{"formula": "Er", "source": "experimental", "density [g/cm³]": 9}